Reported measurements

By experiment, one obtains for Cu3(IO3)6(H2O)2 (P-1, at 589 nm, bellingerite, greatest principal value) a refractive index of 1.99.

Measurements on TiO2 (P42/mnm, at 589 nm, rutile, average over polarisations, synthetic crystal) yield a refractive index of 2.75.

Measurements on Pb4(SO4)(CO3)2(OH)2 (at 589 nm, leadhillite, middle principal value) yield a refractive index of 2.

By experiment, one obtains for Zn3(AsO3)2 (Pbam, at 589 nm, reinerite, middle principal value) a refractive index of 1.79.

By experiment, one obtains for NaCl (at 26600 nm) a refractive index of 1.203.

By experiment, one obtains for Pb5Fe2(VO4)2O4 (P21/m, at 589 nm, heyite, middle principal value) a refractive index of 2.219.

Measurements on KAlSi2O6 (at 589 nm, low leucite, least principal value) yield a refractive index of 1.508.

By experiment, one obtains for CuSO4 (hydrocyanite, orthorhombic) a refractive index of 1.7.

Measurements on Al2(PO4)F2(OH)(H2O)7 (Fddd, at 589 nm, fluellite, natural, Stenna Gwyn, greatest principal value) yield a refractive index of 1.511.

By experiment, one obtains for KAlSi3O8 (P-1, at 589 nm, microcline, least principal value) a refractive index of 1.519.

Measurements on Si (at 436 nm) yield a refractive index of 4.84.

By experiment, one obtains for Mg(OH)2 (at 589 nm, brucite, along c) a refractive index of 1.59.

Measurements on Al2O3 (R-3c, at 1530 nm, sapphire, in the basal plane, 298 K) yield a refractive index of 1.747.

Measurements on Al2OSiO4 (at 589 nm, β, least principal value) yield a refractive index of 1.633.

Measurements on SrF2 (film, at 550 nm) yield a refractive index of 1.45.

By experiment, one obtains for NiPu(NO3)6(H2O)8 (at 589 nm, greatest principal value) a refractive index of 1.576.